compound	activation energy of diffusion (measured) [kcal/mol]
Ge (for H, 1073 to 1183 K)	8.7